Experimental results

| formula | linear thermal expansion coefficient [10⁻⁶/K], lab-measured |
|---|---|
| Pu (γ, along a, 483 to 583 K) | -19.7 |
| CaF2 (cubic, 300 K) | 18.85 |
| BeO (293 to 1672 K) | 10.4 |
| Fe (600 K) | 15.5 |
| Cu (413 K) | 17.7 |
| Al2O3 (ceramic, high-alumina ceramic, 99.7% Al2O3 + 0.25% MgO, 273 to 1373 K) | 9.5 |
| MgO (ceramic, dense, fine-grained) | 11.6 |
| Th0.8Gd0.2O1.9 (293 to 1473 K) | 9.11 |
| Ag (293 K) | 18.5 |
| ZnO (P63mc, wurtzite, in the basal plane, 298 K) | 4.8 |
| Ca (fcc, 298 K) | 22 |
| Zn (along c, 210 K) | 65.4 |
| LiF (Fm-3m, NaCl structure, 300 K) | 32.7 |
| Fe (1073 K) | 13.8 |
| Cd (mean coefficient up to this temperature, 333 K) | 31.9 |
| Y2O3 (ceramic, 298 to 1773 K) | 8.7 |